| formula | Young's modulus [GPa], lab-measured |
|---|---|
| Cd (hcp) | 56 |
| Cu6Sn5 | 120 |